Experimental results

Task: give the experimental result for Fe (Im-3m, bcc, for C, 473 K).
Answer: diffusion coefficient 1e-11 cm²/s

Task: give the experimental result for La0.80Sr0.20MnO3 (tracer D*, 1 atm O2, for O, 1273 K).
Answer: diffusion coefficient 1.33e-11 cm²/s

Task: give the experimental result for Ag2S (interdiffusion, about 5 mol% concentration difference, for Cu, 503 K).
Answer: diffusion coefficient 4.1e-06 cm²/s

Q: What diffusion coefficient has been measured for Si (for As, 1573 K)?
A: 1.5e-12 cm²/s.

Task: give the experimental result for Zn0.131Cd0.035Ag0.834 (fcc, main ternary interdiffusion coefficient, Ag solvent-fixed frame, for Zn, 873 K).
Answer: diffusion coefficient 1.2e-10 cm²/s

Q: What diffusion coefficient has been measured for Si (interdiffusion, 1e19 B per cm3, for B, 1373 K)?
A: 4e-13 cm²/s.

Q: What diffusion coefficient has been measured for Ni (fcc, for H, 293 K)?
A: 2.95e-10 cm²/s.

Q: What diffusion coefficient has been measured for Ni92.7Si4.5B2.8 (amorphous, apparent, charging current 20 mA/cm2, for H, 298 K)?
A: 1e-10 cm²/s.

Q: What diffusion coefficient has been measured for FeS (self-diffusion, Fe-deficient, S2 pressure 6.586 hPa, for Fe, 1073 K)?
A: 2.8e-07 cm²/s.

Q: What diffusion coefficient has been measured for LiTaO3 (Li out-diffusion, for Li, in the basal plane, 1673 K)?
A: 2.5e-08 cm²/s.

Q: What diffusion coefficient has been measured for Fe (for N, 1273 K)?
A: 1.4e-07 cm²/s.

Task: give the experimental result for Fe2O3 (α, for Fe, 1273 K).
Answer: diffusion coefficient 2e-15 cm²/s

Q: What diffusion coefficient has been measured for SiC (for Be, 1973 K)?
A: 8e-10 cm²/s.

Q: What diffusion coefficient has been measured for Si (for P, 1473 K)?
A: 1.7e-12 cm²/s.

Q: What diffusion coefficient has been measured for Pb (chemical diffusion, 0-3 at.% In, for In, 593 K)?
A: 3.5e-10 cm²/s.

Task: give the experimental result for NiAl2O4 (spinel, average across growing product layer, derived from parabolic rate constant, thermal heating without irradiation, for Al, 1523 K).
Answer: diffusion coefficient 1.7e-13 cm²/s

Q: What diffusion coefficient has been measured for Pb (for Ag, 558 K)?
A: 9.1e-08 cm²/s.

Q: What diffusion coefficient has been measured for Bi (for Bi, along c, 542 K)?
A: 2.15e-16 cm²/s.

Q: What diffusion coefficient has been measured for Al2O3 (sapphire, for Fe, 1473 K)?
A: 2.54e-14 cm²/s.

Task: give the experimental result for Pb (3 at% Mg, for Mg, 523 K).
Answer: diffusion coefficient 1.1e-09 cm²/s

Task: give the experimental result for Cu0.991In0.009 (intrinsic diffusion coefficient, for Cu, 1005 K).
Answer: diffusion coefficient 7.1e-11 cm²/s

Task: give the experimental result for Ni0.826Cr0.097Al0.077 (ternary interdiffusion, diagonal term AlAl, Ni as solvent, for Al, 1373 K).
Answer: diffusion coefficient 2.87e-10 cm²/s

Task: give the experimental result for Fe0.5Ni0.5 (self-diffusion (tracer) coefficient in homogeneous alloy, for Fe, 1473 K).
Answer: diffusion coefficient 2e-10 cm²/s

Task: give the experimental result for GaAs (F-43m, zincblende, diffusion through SiO2 films, for Te, 1273 K).
Answer: diffusion coefficient 1e-13 cm²/s

Q: What diffusion coefficient has been measured for Si (nearly intrinsic, for Si, 1451 K)?
A: 4.6e-14 cm²/s.

Task: give the experimental result for Fe (Im-3m, α, ferromagnetic, for Cu, 963 K).
Answer: diffusion coefficient 4.81e-14 cm²/s

Task: give the experimental result for Ca5(PO4)3F (fluorapatite, diffusing as phosphate ions, for P, in the basal plane, 1700 K).
Answer: diffusion coefficient 3.6e-12 cm²/s

Q: What diffusion coefficient has been measured for GaAs (deep low-concentration branch, for Au, 1013 K)?
A: 6e-09 cm²/s.

Q: What diffusion coefficient has been measured for Si (for Ti, 1373 K)?
A: 4e-09 cm²/s.

Q: What diffusion coefficient has been measured for Fe (chemical diffusion from pure Sn, for Sn, 1373 K)?
A: 7.6e-09 cm²/s.

Task: give the experimental result for La0.9MnO3 (ceramic, tracer, bulk lattice component, for O, 1170 K).
Answer: diffusion coefficient 2e-13 cm²/s

Q: What diffusion coefficient has been measured for Fe (for B, 1223 K)?
A: 2.6e-07 cm²/s.